Measured properties

Experiments find that Fe (γ, for P, 1523 to 1673 K) has an activation energy of diffusion of 273 kJ/mol.